Measured properties

## SiO2 (second-law, tracer amounts, for TeCl4)
Experimental results
heat of adsorption: 57 kJ/mol